Measured properties

OsO2 (P42/mnm, rutile, 683 K) | experimental | volume thermal expansion coefficient 39 10⁻⁶/K
Hg (solid, 183.3 K) | experimental | volume thermal expansion coefficient 125 10⁻⁶/K
Mn3Al2(SiO4)3 (garnet (spessartite), 673 K) | experimental | volume thermal expansion coefficient 28 10⁻⁶/K
BeCl2 (mean over range, 293 to 423 K) | experimental | volume thermal expansion coefficient 113 10⁻⁶/K
CoSb2 (monoclinic, 300 K) | experimental | volume thermal expansion coefficient 68 10⁻⁶/K
Al4.78Si1.22O9.61 (Pbam, mullite, 573 to 1173 K) | experimental | volume thermal expansion coefficient 16 10⁻⁶/K
Na (solid at melting point) | experimental | volume thermal expansion coefficient 220 10⁻⁶/K
Mn | experimental | volume thermal expansion coefficient 63 10⁻⁶/K
Yb (297 K) | experimental | volume thermal expansion coefficient 79 10⁻⁶/K
Al2SiO5 (Pnnm, andalusite, 298 to 1273 K) | experimental | volume thermal expansion coefficient 25 10⁻⁶/K
Co (three times linear coefficient) | experimental | volume thermal expansion coefficient 37 10⁻⁶/K
BeAl2O4 (Pnma, chrysoberyl, 298 to 963 K) | experimental | volume thermal expansion coefficient 24 10⁻⁶/K
Tl (298 K) | experimental | volume thermal expansion coefficient 90 10⁻⁶/K
NaOH (293 to 393 K) | experimental | volume thermal expansion coefficient 84 10⁻⁶/K
SiO2 (Fd-3m, high cristobalite, 673 to 1473 K) | experimental | volume thermal expansion coefficient 6 10⁻⁶/K
CdF2 (Fm-3m, C1 (fluorite), 293 to 423 K) | experimental | volume thermal expansion coefficient 80 10⁻⁶/K
K (300 K) | experimental | volume thermal expansion coefficient 236 10⁻⁶/K
SiCl4 (78 to 194 K) | experimental | volume thermal expansion coefficient 510 10⁻⁶/K
AlBr3 (mean over range, 195 to 291 K) | experimental | volume thermal expansion coefficient 400 10⁻⁶/K
Pd (298 K) | experimental | volume thermal expansion coefficient 35 10⁻⁶/K
Pd (293 K) | experimental | volume thermal expansion coefficient 34 10⁻⁶/K
Pt (298 K) | experimental | volume thermal expansion coefficient 27 10⁻⁶/K
Fe2O3 (R-3c, corundum structure) | experimental | volume thermal expansion coefficient 24 10⁻⁶/K
CaCO3 (R-3c, calcite, 298 K) | experimental | volume thermal expansion coefficient 16 10⁻⁶/K